RuSb2Te has a band gap of about 1.2 eV.

What is the band gap of CdSe0.4Te0.6? It is 1.4 eV.